Reported measurements

Experiment gives Si (for Zn) a defect level above the valence band of 310 meV. Experiment gives SiC (acceptor, approximate, same for the 3C, 4H and 6H polytypes, for Al) a defect level above the valence band of 200 meV. Experiments find that In0.53Ga0.47As (acceptor, lowered by doping concentration of 5e17 cm-3, for Cd) has a defect level above the valence band of 6.1 meV. Experiments find that GaP (acceptor, P site, for Si) has a defect level above the valence band of 202 meV. Experiments find that CuInSe2 (film, p-type film, for Se vacancy) has a defect level above the valence band of 93 meV. Experiment gives Ge (acceptor, approximate, for Ga) a defect level above the valence band of 11 meV. Experiment gives SiC (P63mc, 6H, acceptor, cubic site c1, for B) a defect level above the valence band of 723 meV. Experiments find that GaN (P63mc, film, wurtzite, acceptor, from temperature dependence of Raman signal, for Mg) has a defect level above the valence band of 172 meV. Experiments find that GaN (acceptor, activation energy, approximate, for Mg) has a defect level above the valence band of 170 meV. Experiment gives ZnSe (acceptor, substitutional on Zn site, for Na) a defect level above the valence band of 114 meV. Experiment gives SiC (4H, shallow acceptor, for B) a defect level above the valence band of 285 meV. Experiments find that GaP (F-43m, zincblende, acceptor, Ga site, for Cd) has a defect level above the valence band of 96 meV.